| Crystal | $E_g$ (eV) |
|---|---|
| Tl4SiS4 | 2.2 |
| TlInS2 | 2.2 |
| Cs2Tl2Cl6 | 2.5 |
| Tl3AsSe3 | 1.3 |